Experimental results

Ca(IO3)2(H2O) (at 589 nm, brüggenite, least principal value) was studied experimentally, and its refractive index equals 1.773.
As measured, H2(UO2)2(AsO4)2(H2O)8 (at 589 nm, troegerite, in the basal plane) is found to have a refractive index of 1.612.
As measured, C (Fd-3m, at 193 nm, diamond, 298 K) is found to have a refractive index of 2.9.
MgCO3(H2O)5 (P21/m, at 589 nm, lansfordite, middle principal value) was studied experimentally, and its refractive index equals 1.468.
SiO2 (at 718.9 nm, quartz, absolute index (relative to vacuum), in the basal plane, 578 K) was studied experimentally, and its refractive index equals 1.5386.
S (at 671 nm, α, orthorhombic, least principal value) was studied experimentally, and its refractive index equals 1.9398.
As measured, ZnO (film, at 632 nm, ALD at 125 °C) is found to have a refractive index of 1.98.
As measured, Be3Al2Si6O18 (at 589 nm, beryl, natural emerald, Cr/V-bearing, along c) is found to have a refractive index of 1.569.
As measured, PbTe (extrapolated to infinite wavelength) is found to have a refractive index of 5.73.
As measured, CaFe0.476Mg0.524(CO3)2 (R-3, at 589 nm, ankerite, along c) is found to have a refractive index of 1.531.
CaAl2Si3O10(H2O)3 (scolecite, mean over the principal directions) was studied experimentally, and its refractive index equals 1.5.
As measured, C (at 546 nm, graphite, along c) is found to have a refractive index of 1.81.
As measured, K1.65(NH4)0.35SO4 (Pnma, at 589 nm, taylorite, approximate composition, greatest principal value) is found to have a refractive index of 1.5062.
ZnS (at 633 nm, β, hexagonal 6mm, in the basal plane) was studied experimentally, and its refractive index equals 2.35.
As measured, SrTiO3 (Pm-3m, cubic perovskite) is found to have a refractive index of 2.38.
As measured, K (film, at 404.7 nm, evaporated) is found to have a refractive index of 0.105.
NaCl (film, at 59000 nm) was studied experimentally, and its refractive index equals 2.18.
As measured, LiF (at 200 nm, cubic, 298 K) is found to have a refractive index of 1.439.
CaAl2Si3O10(H2O)5 (levynite, single listed index) was studied experimentally, and its refractive index equals 1.496.
As measured, KAlSi3O8 (C2/m, at 589 nm, orthoclase, least principal value) is found to have a refractive index of 1.52.
Ca3Si2O7 (at 589 nm, kilchoanite, middle principal value) was studied experimentally, and its refractive index equals 1.648.
As measured, MgSO4(H2O) (at 589 nm, kieserite, single value) is found to have a refractive index of 1.53.
Hf (at 476.8 nm, along c) was studied experimentally, and its refractive index equals 2.83.
As measured, Ba6Ti2Nb8O30 (at 643.8 nm, along c, 298 K) is found to have a refractive index of 2.276.
As measured, SiO2 (at 589 nm, quartz, unirradiated, in the basal plane) is found to have a refractive index of 1.5444.
As measured, Pt (at 589 nm, bulk metal surface in vacuum) is found to have a refractive index of 2.06.
Ca3Al2O6 (at 589 nm, cubic) was studied experimentally, and its refractive index equals 1.71.
Mg1.28Fe0.72SiO4 (Pnma, at 589 nm, olivine, natural mineral, minor Mn and Ca, least principal value) was studied experimentally, and its refractive index equals 1.71.
As measured, KB5O8(H2O)4 (at 589 nm, santite, middle principal value) is found to have a refractive index of 1.435.
BPO4 (at 589 nm, quartz type, mean index) was studied experimentally, and its refractive index equals 1.642.
NaTmF4 (P-6, hexagonal, along c) was studied experimentally, and its refractive index equals 1.496.
CaWO4 (I41/a, approximate, 0.5% Ho-doped laser crystal, along c) was studied experimentally, and its refractive index equals 1.892.